Reported measurements

| composition | zone-centre TO phonon [cm⁻¹], lab-measured |
|---|---|
| KF | 190 |
| ZnO (P63mc, wurtzite, E1) | 412 |
| Pb0.934Sr0.066Se (film, SrSe-like mode) | 148.5 |
| CsCl | 100.9 |
| RbBr (Fm-3m, NaCl structure, 300 K) | 89 |
| InAs (300 K) | 217 |
| CaF2 (cubic, 298 K) | 261 |
| GaP0.977N0.023 (film, GaN-like mode, tensile strained on GaP, 298 K) | 495 |
| CuI (zincblende, k = 0) | 126 |
| ZnO (P63mc, wurtzite, E1, 298 K) | 409 |
| GaP | 366.3 |
| InAs (cubic, 298 K) | 217.3 |
| InSb | 184.7 |
| KI | 100.9 |
| BaS (Fm-3m, NaCl type) | 158 |
| CdS (P63mc, wurtzite, A1) | 228 |
| C (film, diamond, nitrogen-doped nanocrystalline film) | 1332 |
| GaN (P63mc, wurtzite, E1) | 559 |
| ZnO (P63mc, wurtzite, E1, in the basal plane) | 406 |
| LiI (Fm-3m, film, NaCl structure, 298 K) | 142 |
| CsCl (Pm-3m, CsCl type) | 99 |
| GaAs (high-resistivity, oscillator fit to measured far-infrared index, 300 K) | 269 |
| GaN (F-43m, zincblende, 300 K) | 558 |
| KCl0.78Br0.22 | 142 |